Reported measurements

Q: What reflectance has been measured for FeTa2O6 (at 370 nm, tapiolite, mean over grains, unpolarised, in air, natural mineral)?
A: 17 %.

Q: What reflectance has been measured for NiAs (niccolite, green light, along c)?
A: 43 %.

Task: give the experimental result for Cu2O (at 420 nm, cuprite).
Answer: reflectance 32 %

Q: What reflectance has been measured for Pd (at 10000 nm)?
A: 97 %.

Q: What reflectance has been measured for Te (at 700 nm, tellurium, R2 of bireflectance pair, polished section)?
A: 64 %.

Task: give the experimental result for Pt (film, at 600 nm, freshly evaporated mirror coating, 293 K).
Answer: reflectance 70 %

Task: give the experimental result for Ge (at 827 nm, at photon energy 1.5 eV).
Answer: reflectance 42 %

Task: give the experimental result for Ni3S2 (at 486 nm, heazlewoodite).
Answer: reflectance 49 %

Task: give the experimental result for Ag (at 12400 nm).
Answer: reflectance 100 %

Q: What reflectance has been measured for Ag5SbSe3.56S0.44 (P212121, at 420 nm, selenostephanite, R1 of anisotropic section)?
A: 33 %.

Task: give the experimental result for Cu6PbO8 (at 589 nm, murdochite).
Answer: reflectance 17 %

Q: What reflectance has been measured for MnO(OH) (at 600 nm, manganite, minimum)?
A: 16 %.

Task: give the experimental result for Cu31S16 (P21/c, at 640 nm, djurleite, R1, lower of two polarisation values).
Answer: reflectance 26 %

Task: give the experimental result for SiO2 (quartz, visible light).
Answer: reflectance 4 %

Task: give the experimental result for NiS (at 589 nm, millerite, R'e, section may not be exactly parallel to c, along c).
Answer: reflectance 59 %

Task: give the experimental result for Fe3O4 (magnetite, visible light).
Answer: reflectance 21 %